Measured properties

K2Nb4O11 (P4/mbm, ceramic, tetragonal tungsten bronze, 1 Hz to 1 MHz, 97% dense, 298 K) by measurement -> static permittivity 200
BaTiO3 (perovskite) by measurement -> static permittivity 1100